Values from experiment

Ba0.5Sr0.5PrCo1.5Fe0.5O6 (double perovskite, oxygen-deficient (O6-delta), wide-range average, may include chemical expansion, 298 to 1173 K) by measurement -> linear thermal expansion coefficient 21.3 10⁻⁶/K
TiO (Fm-3m, NaCl type) by measurement -> linear thermal expansion coefficient 12.3 10⁻⁶/K
NbB (Cmcm, δ, CrB type) by measurement -> linear thermal expansion coefficient 12.9 10⁻⁶/K
Ni3Sn4 (monoclinic) by measurement -> linear thermal expansion coefficient 13.7 10⁻⁶/K